| formula | unit cell, experimental |
|---|---|
| Ge (cubic, powder diffraction standard, 298 K) | a = 5.658 Å |
| Mn (polycrystal, 295 K) | a = 8.91 Å |
| HoMnO3 (orthorhombic, prepared at high pressure) | a = 5.27 Å |
| ThGe3 (cubic) | a = 11.72 Å |
| GdFeNi4 | a = 4.923 Å, c = 3.987 Å |
| LaH2 (fcc) | a = 5.669 Å |
| Er6MnGe2S14 (hexagonal) | c = 5.803 Å |
| KAlSi3O8 (sanidine) | a = 8.56 Å, b = 13.03 Å, c = 7.18 Å |
| Ca(Li0.5Os0.5)O3 (Fm-3m, (NH4)3FeF6 type) | a = 7.83 Å |
| Ca10(SiO4)3(SO4)3F2 (P63/m, apatite, synthetic) | a = 9.43 Å, c = 6.93 Å |
| HoNiAl4 (YNiAl4 type) | a = 4.037 Å, b = 15.27 Å, c = 6.602 Å |
| Ca11InSb9 (orthorhombic) | a = 11.894 Å |
| Zn71.9Mg9.1Yb19.0 ((Zn,Mg)4RE type, hexagonal) | a = 14.429 Å, c = 14.252 Å |
| ErMoB3 | a = 6.79 Å, b = 3.151 Å, c = 5.396 Å |
| LiH (Fm-3m, rock-salt, natural lithium, 673 K) | a = 4.159 Å |
| SmMgNi4 (F-43m, MgCu4Sn type) | a = 7.057 Å |
| RhP3 (Im-3, powder, D02) | a = 7.996 Å |
| Na2ThF6 (Fm-3m, α, cubic fluorite type, unannealed, metal atoms statistically distributed) | a = 5.687 Å |
| DyFeO3 (orthorhombic perovskite) | a = 5.302 Å, b = 5.598 Å, c = 7.623 Å |
| SrFe12O19 (P63/mmc, powder, M-type hexaferrite) | a = 5.881 Å, c = 23.035 Å |
| TmBr3 (R-3, trigonal) | a = 7.005 Å, c = 19.092 Å |
| Cu3Sb (cubic, CaF2-related) | a = 6 Å |
| Rb2ZnSn2S6 (monoclinic, along a, 183 K) | a = 6.873 Å |
| Ce0.5Ho1.5PbSi2S8 (trigonal) | a = 8.878 Å, c = 26.154 Å |